FeCO3 (Pmm2, siderite II, low-spin state, isothermal, extrapolated to zero pressure, K' fixed at 4, 298 K) was studied experimentally, and its bulk modulus equals 251 GPa. As measured, Cu (isothermal, 80 K) is found to have a bulk modulus of 141 GPa. SiO2 (P42/mnm, stishovite, 300 K) was studied experimentally, and its bulk modulus equals 306 GPa. As measured, LiAlSi2O6 (P21/c, high-pressure P21/c, K0 of high-pressure phase) is found to have a bulk modulus of 119 GPa. FeTiO3 (R-3, ilmenite, isothermal, K' fixed at 4) was studied experimentally, and its bulk modulus equals 177 GPa. Al2O3 (R-3c, α-Al2O3, isothermal, Hill average of single-crystal constants, 298 K) was studied experimentally, and its bulk modulus equals 252.86 GPa. As measured, CsCl (polycrystal, cubic, 293 K) is found to have a bulk modulus of 18 GPa. As measured, MgO (Fm-3m, polycrystal, periclase, adiabatic, 307.6 K) is found to have a bulk modulus of 171.7 GPa.